Measurements on Pr (hexagonal, ABAC stacking, 298 K) yield a unit cell of a = 3.67 Å. Measurements on Os (hexagonal) yield a unit cell of a = 2.74 Å. By experiment, one obtains for Pd a unit cell of a = 3.89 Å. By experiment, one obtains for Pb4In2Bi4S13 a unit cell of a = 21.34 Å, b = 4 Å, c = 26.49 Å.